Experimental results

Q: What unit cell has been measured for Ag0.85Ge0.15 (P63/mmc, hcp, metastable, quenched from the liquid)?
A: a = 2.892 Å, c = 4.724 Å.

Q: What unit cell has been measured for LiZn0.5Mn1.5O4 (spinel, superstructure on octahedral and tetrahedral sites)?
A: a = 8.19 Å.

Task: give the experimental result for Fe2(PO4)(SO4)(OH)(H2O)5 (diadochite (destinezite)).
Answer: unit cell a = 9.584 Å, b = 9.748 Å, c = 7.338 Å

Q: What unit cell has been measured for Cr1.83Fe0.17Al (298 K)?
A: a = 2.98 Å, c = 8.676 Å.